formula & method & zone-centre TO phonon [meV] \\
\hline
CuI (F-43m, zincblende, 4 K) & experiment & 17 \\